ZnS (F-43m, at 1400 nm, zincblende, 300 K) by measurement -> refractive index 2.28
ZnS (polycrystal, at 5000 nm) by measurement -> refractive index 2.25
Be2SiO4 (at 589 nm, phenacite, least principal value) by measurement -> refractive index 1.65
LiIO3 (at 632.8 nm, in the basal plane, 298 K) by measurement -> refractive index 1.8815
(NH4)2GeF6 (P-3m1, at 589 nm, trigonal, in the basal plane) by measurement -> refractive index 1.428
K3LuF6 (at 589 nm, Ng' of crystal grains, may not be principal index, greatest principal value) by measurement -> refractive index 1.487
Al2SiO5 (at 589 nm, kyanite, birefringent) by measurement -> refractive index 1.71
Mg2Al4Si5O18 (at 589 nm, cordierite, least principal value) by measurement -> refractive index 1.542
BaNi(CN)4(H2O)4 (at 589 nm, middle principal value) by measurement -> refractive index 1.658
BeAl2O4 (at 589 nm, chrysoberyl, least principal value) by measurement -> refractive index 1.747
Na2Al2Si3O10(H2O)3 (at 589 nm, paranatrolite, least principal value) by measurement -> refractive index 1.479
AlN (P63mc, wurtzite, at photon energy near the band gap, 298 K) by measurement -> refractive index 2.5
P (at 589 nm, red, hexagonal (trigonal), in the basal plane) by measurement -> refractive index 2.72
CaY2(CO3)4(H2O)6 (at 589 nm, kimuraite-(Y), natural mineral, Y 75% of rare earths, greatest principal value) by measurement -> refractive index 1.626
CuCl (F-43m, at 656 nm, nantokite, zincblende) by measurement -> refractive index 1.955
KAlSi2O6 (at 589 nm, leucite (low, tetragonal), least principal value) by measurement -> refractive index 1.508
CaAl2Si2O8 (at 589 nm, anorthite, natural, 98 mol% anorthite, greatest principal value) by measurement -> refractive index 1.5885
LiNbO3 (at 632.8 nm, 3m, in the basal plane) by measurement -> refractive index 2.272
PbU4O13(H2O)4 (at 589 nm, fourmarierite, middle principal value) by measurement -> refractive index 1.885
BaSO4 (Pnma, barite) by measurement -> refractive index 1.636
K2Mg5Si12O30 (at 589 nm, along c) by measurement -> refractive index 1.55
BaCa12(SiO4)4(PO4)2F2O (at 589 nm, ariegilatite, along c) by measurement -> refractive index 1.647
Na10Fe2Si8O24 (at 589 nm, in the basal plane) by measurement -> refractive index 1.609
Na0.784Ca0.216Al1.216Si2.784O8 (at 589 nm, plagioclase (oligoclase), low temperature modification, greatest principal value) by measurement -> refractive index 1.5467